ZrC | lab-measured | microindentation hardness 2836 kgf/mm²
EuB6 (100 g load) | lab-measured | microindentation hardness 2660 kgf/mm²
W2B5 (30 g load) | lab-measured | microindentation hardness 2663 kgf/mm²
Cr3C2 (orthorhombic, 50 g load) | lab-measured | microindentation hardness 1300 kgf/mm²
ZrN (fcc) | lab-measured | microindentation hardness 1990 kgf/mm²
TaN (ε, hexagonal) | lab-measured | microindentation hardness 1100 kgf/mm²
Ni (projected-area hardness from both Knoop diagonals, 0.98 N load, high-purity metal) | lab-measured | microindentation hardness 98.2 kgf/mm²
Al (bulk value, large indentation depth) | lab-measured | microindentation hardness 12 kgf/mm²
TiC (film, 1373 K) | lab-measured | microindentation hardness 200 kgf/mm²
NaF (Fm-3m, (100) face, rock-salt, bulk value) | lab-measured | microindentation hardness 65 kgf/mm²
TiB2 (bar, a-axis, along [0001]) | lab-measured | microindentation hardness 2700 kgf/mm²
ThC | lab-measured | microindentation hardness 850 kgf/mm²
ZrB2 (hexagonal) | lab-measured | microindentation hardness 2252 kgf/mm²
W2C (50 g load, 293 K) | lab-measured | microindentation hardness 1990 kgf/mm²
Ce5Si3 (load 40-100 g) | lab-measured | microindentation hardness 597 kgf/mm²
Bi2Te6Ge3 | lab-measured | microindentation hardness 119 kgf/mm²
Fe (film, deposited at 700 C, 298 K) | lab-measured | microindentation hardness 75 kgf/mm²
VB2 (load 30 g) | lab-measured | microindentation hardness 2800 kgf/mm²
Pd0.913Ni0.087 (film, electrodeposited from aminochloride bath, 100 g load) | lab-measured | microindentation hardness 230 kgf/mm²
Nb2Zn3 (polycrystal, phase grains in two-phase Nb-Zn alloy, 20-50 g load, 298 K) | lab-measured | microindentation hardness 840 kgf/mm²
TiC (50 gf load) | lab-measured | microindentation hardness 3200 kgf/mm²
Sb2Te4Ge (298 K) | lab-measured | microindentation hardness 56.8 kgf/mm²
Ti3N (film, hexagonal ε, nitride layer grown on Ti) | lab-measured | microindentation hardness 1500 kgf/mm²
SiC (α) | lab-measured | microindentation hardness 3340 kgf/mm²